By experiment, one obtains for FeGe (P213, cubic FeSi-type) a unit cell of a = 4.69 Å.
Measurements on Cu2H2Si2O5(OH)4 (chrysocolla) yield a unit cell of a = 5.7 Å, b = 8.9 Å, c = 6.7 Å.